Values from experiment

[experimental] Ni (printed as relative density, 298 K): density = 8.9 g/cm³
[experimental] Nb (298 K): density = 8.5 g/cm³
[experimental] Pu (γ, orthorhombic, 483 K): density = 17.19 g/cm³
[experimental] Pb14.6Sb14.4O0.2S36 (chovanite, monoclinic): density = 5.91 g/cm³